Laboratory data

compound, source, Pockels coefficient [pm/V]
"Ag3AsS3 (R3c, at 633 nm, proustite, r33, unclamped)", experimental, 0.22
"ZnO (zincite, r33)", experimental, 2.6
"LiNbO3 (at 633 nm, r33, unclamped (low frequency))", experimental, 32.2
"NH4H2PO4 (at 633 nm, r63)", experimental, -7.8
Sr0.6Ba0.4Nb2O6 (r42), experimental, 80
"LiNbO3 (r33, clamped, 298 K)", experimental, 31
"AgGaS2 (at 633 nm, r63)", experimental, 3
"Ba0.8Na0.4Nb2O6 (at 633 nm, r23, clamped)", experimental, 8.2
"LiNbO3 (at 633 nm, trigonal (3m), r13, clamped)", experimental, 8.6
"BaTiO3 (at 632.8 nm, r13, clamped, 298 K)", experimental, 10.2
"GaAs (F-43m, at 10600 nm, zinc blende, r41, 298 K)", experimental, 1.6
LiNbO3 (r22), experimental, 5.61
"KNbO3 (at 633 nm, largest component)", experimental, 380
"CdS (P63mc, at 589 nm, wurtzite, rc, unclamped)", experimental, 4
"LiNbO3 (at 3390 nm, trigonal 3m, rc = r33 - (no/ne)^3 r13, unclamped)", experimental, 18
"RbH2AsO4 (at 550 nm, r63, unclamped (DC voltage))", experimental, 14.8
"Gd2(MoO4)3 (r33, unclamped)", experimental, 0.123
"Ba2NaNb5O15 (at 633 nm, r13, low frequency (60 Hz))", experimental, 15
"GaAs (r41, at 1.0-1.7 um, 298 K)", experimental, 1.6
"ZnTe (at 10600 nm, r41, 298 K)", experimental, 3.9
"LiTaO3 (at 550 nm, r33, wavelength approximate)", experimental, 30.3
"BaTiO3 (perovskite, r33)", experimental, 100
"Ag3AsS3 (R3c, at 632.8 nm, proustite, r22, clamped, 298 K)", experimental, 1.1
"Sr0.75Ba0.25Nb2O6 (at 633 nm, 4mm, r33, unclamped)", experimental, 1300
"LiNbO3 (at 633 nm, r22 clamped, absolute value, congruent, doped 1.5 mol% ZrO2, 298 K)", experimental, 3.5
"BaTiO3 (tetragonal, r42, unclamped, 293 K)", experimental, 1640
CdSe (r33), experimental, 4.3
"K3Li2Nb5O15 (at 633 nm, r51, unclamped, nominal composition)", experimental, 80
"GaAs (at 10600 nm, zincblende, r41, unclamped)", experimental, 1.6
"NH4H2PO4 (tetragonal (-42m), r63)", experimental, -8.5
"KH2PO4 (at 700 nm, r63, unclamped, 298 K)", experimental, -9.4
"Ag3AsS3 (R3c, at 633 nm, proustite, r13, unclamped)", experimental, 2